Laboratory data

Zr (373 K) | experimental | thermal conductivity 20.93 W/(m K)
Cd (P63/mmc, hcp, in the basal plane, 298 K) | experimental | thermal conductivity 105 W/(m K)
C (graphite, pyrolytic graphite, through-plane, typical value, along c) | experimental | thermal conductivity 3.5 W/(m K)
CaMgSi2O6 (diopside, 298 K) | experimental | thermal conductivity 4.95 W/(m K)
Nd2S3 (α, 100 K) | experimental | thermal conductivity 2.9 W/(m K)
CeFe2Co2Sb12 (Im-3, polycrystal, 6.5e+20 carriers per cm³, filled skutterudite, total, p-type, 98% dense, nominal Ce content, 298 K) | experimental | thermal conductivity 2.8 W/(m K)
SiO2 (quartz, along c, 442 K) | experimental | thermal conductivity 6.99 W/(m K)
SiC (ceramic, sintered with Al2O3 additive, commercial beta-SiC powder, 298 K) | experimental | thermal conductivity 73 W/(m K)